Laboratory data

composition & method & electron mass [m_e] \\
\hline
SiC (F-43m, 3C, density-of-states, all 3 valleys, 300 K) & experiment & 0.72 \\
AlAs (F-43m, zincblende, longitudinal) & experiment & 1.11 \\
SnO2 (P42/mnm, 7e+15 carriers per cm³, rutile, in the basal plane) & experiment & 0.299 \\
SiC (β (cubic, 3C), longitudinal) & experiment & 0.667 \\
InAs (intrinsic bulk crystal) & experiment & 0.024 \\
Ga0.25In0.75As0.5P0.5 & experiment & 0.053 \\
SiC (β, longitudinal, 300 K) & experiment & 0.65 \\
KCl (Fm-3m, rock salt, polaron mass) & experiment & 0.92 \\
SiC (R3m, 15R, in the basal plane, 298 K) & experiment & 0.25 \\
GaAs (conduction band edge) & experiment & 0.067 \\
GaAs (film, n-type VPE, ND 1.46e14 cm-3, cyclotron mass at 337 um, about 21 kOe, 4.2 K) & experiment & 0.06635 \\
ZnTe & experiment & 0.116 \\
PbSe (Fm-3m, rock-salt, longitudinal) & experiment & 0.0685 \\
AlAs (X valley, longitudinal, 300 K) & experiment & 1.1 \\
AlAs (X valley, transverse) & experiment & 0.22 \\
CdS (polaron, cyclotron mass for H perpendicular to c, photon energy 0.289 meV, 1.3 K) & experiment & 0.162 \\